- TiO2 (tetragonal): unit cell (lab-measured) a = 4.58 Å, c = 2.95 Å
- Tl1.64Ba2Ca1.87Cu3.11O10 (tetragonal, oxygen content 10+delta): unit cell (lab-measured) a = 3.822 Å, c = 36.26 Å
- NiFe2O4 (Fd-3m, spinel): unit cell (lab-measured) a = 8.344 Å
- Ta2N (hexagonal): unit cell (lab-measured) a = 3.042 Å, c = 4.905 Å
- Ca2(In0.5Fe0.5)(PO4)(P2O7): unit cell (lab-measured) a = 6.448 Å, b = 6.727 Å, c = 19.46 Å
- BaSrFeReO6 (cubic double perovskite): unit cell (lab-measured) a = 7.95 Å
- Ni3C (h.c.p. Ni atoms, interstitial A3 type): unit cell (lab-measured) a = 2.645 Å, c = 4.33 Å
- CuInS2 (I-42d, chalcopyrite): unit cell (lab-measured) a = 5.51 Å